Reported measurements

According to lab measurements, RbF (low neutron dose, for Kr, 571 to 1000 K) has a diffusion prefactor D0 of 2.5 cm²/s.
In the laboratory, Pd0.553Au0.447 (foil prehistory unknown, for H) shows a diffusion prefactor D0 of 0.0006 cm²/s.
In the laboratory, Ni (for Cu) shows a diffusion prefactor D0 of 0.4 cm²/s.
In the laboratory, SiO2 (amorphous, film, B oxide vapour source, B about 6e18 cm-3, for B) shows a diffusion prefactor D0 of 0.00012 cm²/s.
In the laboratory, Nb (bcc, low-temperature term of two-exponential fit, for Nb) shows a diffusion prefactor D0 of 0.47 cm²/s.
In the laboratory, As2Se3 (amorphous, for Ag, 383 to 433 K) shows a diffusion prefactor D0 of 5.9e-06 cm²/s.
According to lab measurements, Pb (polycrystal, for Tl, 480 to 596 K) has a diffusion prefactor D0 of 0.51 cm²/s.
According to lab measurements, Ti (polycrystal, β, high-activation-energy term of two-exponential fit, for Co, 1183 to 1923 K) has a diffusion prefactor D0 of 16 cm²/s.
According to lab measurements, Al (dilute, for Zn, 678 to 928 K) has a diffusion prefactor D0 of 1.1 cm²/s.
In the laboratory, KCl (powder, for Pb, 548 to 738 K) shows a diffusion prefactor D0 of 0.018 cm²/s.
In the laboratory, Si (intrinsic, for Sn) shows a diffusion prefactor D0 of 32 cm²/s.
In the laboratory, CsI (for Cs, 593 to 823 K) shows a diffusion prefactor D0 of 2.1 cm²/s.